Experiment gives Y3Fe5O12 (Ia-3d, garnet) an electronic permittivity of 4.84.
Experiment gives GaN (F-43m, zincblende, 300 K) an electronic permittivity of 5.3.
Experiment gives GaAs an electronic permittivity of 11.11.
Experiments find that ZnS (optical dielectric constant) has an electronic permittivity of 5.2.
Experiment gives KBr (Fm-3m, NaCl type) an electronic permittivity of 2.33.
Experiments find that Al2O3 (corundum, at optical frequencies, along c) has an electronic permittivity of 3.1.
Experiments find that PbSe (298 K) has an electronic permittivity of 25.2.
Experiments find that HfSe2 (P-3m1, CdI2 type, in the basal plane, 298 K) has an electronic permittivity of 8.05.
Experiment gives GaAs (table mostly at 300 K) an electronic permittivity of 10.9.
Experiments find that C (diamond, 300 K) has an electronic permittivity of 5.5.
Experiment gives Al2SiO5 (sillimanite, at optical frequencies, along c) an electronic permittivity of 2.84.
Experiment gives InP (cubic) an electronic permittivity of 9.6.